Measured properties

Measurements on Fe (atomization enthalpy of standard state, 298 K) yield a cohesive energy of 415.5 kJ/mol. Measurements on S (atomisation enthalpy at 25 C, 298 K) yield a cohesive energy of 277.2 kJ/mol. Measurements on Tl (standard enthalpy of atomization at 298 K, 298 K) yield a cohesive energy of 186 kJ/mol. Measurements on Al (atomisation enthalpy at 25 C, 298 K) yield a cohesive energy of 330 kJ/mol. By experiment, one obtains for Zn (heat of sublimation) a cohesive energy of 126 kJ/mol. By experiment, one obtains for Co (atomization enthalpy at 298 K, not 0 K, 298 K) a cohesive energy of 426.7 kJ/mol. Measurements on Re (enthalpy of atomization at room temperature, 298 K) yield a cohesive energy of 776 kJ/mol. Measurements on Xe (solid, sublimation enthalpy) yield a cohesive energy of 14.72 kJ/mol. Measurements on Rh (0 K) yield a cohesive energy of 554 kJ/mol. Measurements on Ba (sublimation enthalpy at 298.15 K, 298 K) yield a cohesive energy of 185 kJ/mol. By experiment, one obtains for Co (enthalpy of atomisation at 298 K, from standard state, 298 K) a cohesive energy of 428.4 kJ/mol. By experiment, one obtains for K (atomization energy) a cohesive energy of 89 kJ/mol. By experiment, one obtains for Rb (enthalpy of atomization at room temperature, 298 K) a cohesive energy of 81 kJ/mol. Measurements on Al (atomisation enthalpy from standard state) yield a cohesive energy of 329.7 kJ/mol. Measurements on Na (standard enthalpy of atomisation, 298 K) yield a cohesive energy of 108 kJ/mol. By experiment, one obtains for S (enthalpy of atomization) a cohesive energy of 280 kJ/mol. By experiment, one obtains for Mg (P63/mmc, A3 (hcp), enthalpy of sublimation at 298 K, 298 K) a cohesive energy of 146.4 kJ/mol. Measurements on Rh (enthalpy of atomisation at 298.15 K, 298 K) yield a cohesive energy of 558 kJ/mol. By experiment, one obtains for Hg (rhombohedral) a cohesive energy of 66.99 kJ/mol. Measurements on Zn (standard enthalpy of atomisation at 298.15 K, 298 K) yield a cohesive energy of 130.7 kJ/mol. By experiment, one obtains for Y (atomization enthalpy of standard state, 298 K) a cohesive energy of 424.7 kJ/mol. By experiment, one obtains for S (sublimation enthalpy to gaseous atoms) a cohesive energy of 277 kJ/mol. Measurements on Na2SO4 (298 K) yield a cohesive energy of 2877.2 kJ/mol. Measurements on Ca (standard enthalpy of atomisation, 298 K) yield a cohesive energy of 178 kJ/mol.